Experimental results

Task: give the experimental result for MgAl2O4.
Answer: density 3.578 g/cm³

Task: give the experimental result for CdAl2Te4 (defect chalcopyrite (uncertain)).
Answer: density 5.1 g/cm³

Task: give the experimental result for Nd4Re2O11 (P42/n).
Answer: density 8.29 g/cm³

Q: What density has been measured for CuI (marshite)?
A: 5.67 g/cm³.

Q: What density has been measured for Sn (white form)?
A: 7.31 g/cm³.

Task: give the experimental result for KH2PO4 (tetragonal, printed as specific gravity).
Answer: density 2.338 g/cm³

Task: give the experimental result for (NH4)2SO3(H2O) (298 K).
Answer: density 1.41 g/cm³

Q: What density has been measured for Ni (commercially pure, low carbon)?
A: 8.9 g/cm³.